Experimental results

composition & method & Curie temperature [°C] \\
\hline
Fe3O4 (spinel) & experiment & 575 \\
NiFe2O4 (spinel, approximate) & experiment & 570 \\
Fe (technically pure iron, <0.01 C) & experiment & 768 \\
NiFe2O4 (trevorite) & experiment & 585 \\
MnAlGe (film, polycrystalline film) & experiment & 245 \\
Fe3O4 (magnetite) & experiment & 576 \\
Sr0.5Ca0.5Fe12O19 (ceramic, magnetoplumbite) & experiment & 470 \\
MnBi (pyrrhotite type, on heating; 340 C on cooling) & experiment & 360 \\
Co77Cr11.7Zr11.3 (amorphous) & experiment & 360 \\
Mn3.352Cr0.648N0.838 (powder, perovskite type) & experiment & 503 \\
Ba2Zn2Fe12O22 (Y-type hexagonal ferrite) & experiment & 130 \\
Fe2.82Ti0.18O4 (Fd-3m, inverse spinel) & experiment & 475 \\